composition & method & activation energy of diffusion [eV] \\
\hline
NiCr2O4 (for Cr) & experiment & 1.9 \\